Values from experiment

Researchers measured Si ((111) face, 2p3/2, relative to vacuum level, bulk atoms, for Si) and found that its core-level binding energy is 103.99 eV. Researchers measured C (powder, graphite, C 1s, C-C component, in unmilled Si/graphite/h-BN powder mixture, for C) and found that its core-level binding energy is 284.3 eV. Researchers measured AlN (film, 2p, Al-N component, N-rich film (Al0.40N0.60) grown at 300 °C, for Al) and found that its core-level binding energy is 73.9 eV. When Sb (4s, for Sb) is measured, the core-level binding energy is 153 eV. When Hf2Fe (2p3/2, relative to Fermi level, for Fe) is measured, the core-level binding energy is 707 eV. Researchers measured Ce (4p1/2, for Ce) and found that its core-level binding energy is 221 eV. When Zn(OH)2 (O 1s, for O) is measured, the core-level binding energy is 531.8 eV. Researchers measured Pu2O3 (4f7/2, for Pu) and found that its core-level binding energy is 424.4 eV. Researchers measured Co (L1, for Co) and found that its core-level binding energy is 926 eV. When BaO (film, 1s, for O) is measured, the core-level binding energy is 528 eV. Researchers measured TiO2 (P42/mnm, rutile, 2p3/2, Ti4+, for Ti) and found that its core-level binding energy is 458.3 eV. Researchers measured Bi2WO6 (powder, orthorhombic, 4f7/2, calcined powder containing biomass carbon, for Bi) and found that its core-level binding energy is 158.66 eV. Researchers measured Al (film, metallic Al peak, core level not named; thick Al deposited on OH-terminated organic monolayer, for Al) and found that its core-level binding energy is 72.9 eV. When Co(OH)2 (Co 2p3/2, for Co) is measured, the core-level binding energy is 780.9 eV. Researchers measured Ti (2s, for Ti) and found that its core-level binding energy is 564 eV. When K2Pt(CN)4Br2 (4f7/2, Pt4+, for Pt) is measured, the core-level binding energy is 75.8 eV. Researchers measured Cd (3s, for Cd) and found that its core-level binding energy is 771.5 eV. When PbZr0.52Ti0.48O3 (film, 2p3/2, sputtered film surface, nominal target composition, for Ti) is measured, the core-level binding energy is 458.4 eV. Researchers measured Ti3O5 (2p3/2, for Ti) and found that its core-level binding energy is 457.6 eV. Researchers measured C (1s, for C) and found that its core-level binding energy is 284.5 eV. When TiO2 (amorphous, film, 2p1/2, 8 nm ALD film on Si, for Ti) is measured, the core-level binding energy is 464.5 eV. Researchers measured Cu23.2Zn13Sn12.7Se15S36.1 (powder, 2p3/2, argon-ion etched surface, for S) and found that its core-level binding energy is 161.5 eV. When Si (2p3/2, for Si) is measured, the core-level binding energy is 99.5 eV. When Fe (film, Fe 2p, component in sputtered passive film, for Fe) is measured, the core-level binding energy is 707.3 eV. Researchers measured ZnO (P63mc, film, wurtzite, 2p3/2, for Zn) and found that its core-level binding energy is 1021 eV. Researchers measured I (N1 (4s), for I) and found that its core-level binding energy is 186 eV. When La0.5Ca0.5MnO3 (2p1/2, Mn4+ component, for Mn) is measured, the core-level binding energy is 653.7 eV. When Ti (Ti 2p3/2, for Ti) is measured, the core-level binding energy is 453.8 eV. Researchers measured Ti3AlC2 (1s, for C) and found that its core-level binding energy is 281.5 eV. Researchers measured Ni0.5Mg0.5Fe2O4 (spinel, 2p3/2, for Ni) and found that its core-level binding energy is 857.1 eV. Researchers measured MoS2 (powder, 2s, poorly crystalline powder, for S) and found that its core-level binding energy is 226.6 eV. Researchers measured KCa2Nb3O10 (powder, 3d3/2, C 1s reference at 285 eV, for Nb) and found that its core-level binding energy is 209.5 eV.